Ta was studied experimentally, and its superconducting temperature equals 4.5 K.
CuS2 (Pa-3, pyrite) was studied experimentally, and its superconducting temperature equals 1.5 K.
As measured, Mo8P5 is found to have a superconducting temperature of 5.8 K.
LaRu4P12 (Im-3, filled skutterudite, high-pressure synthesis) was studied experimentally, and its superconducting temperature equals 7.2 K.
TiO (approximate value) was studied experimentally, and its superconducting temperature equals 2 K.
As measured, CuBa2Ca3Cu4O12 (Cu-1234, highest value reported, oxygen-deficient (O12-y), made under high pressure) is found to have a superconducting temperature of 118 K.
YBa2Cu3O7 (oxygen content approximately 7) was studied experimentally, and its superconducting temperature equals 93 K.
As measured, RhBi2 is found to have a superconducting temperature of 2.2 K.